Reported measurements

[measured] ZrC0.98 (Fm-3m, NaCl type): indentation hardness = 25 GPa